{"formula": "B4ErIr4 (B4CeCo4 type (tP18))", "source": "lab-measured", "superconducting temperature [K]": 2.1}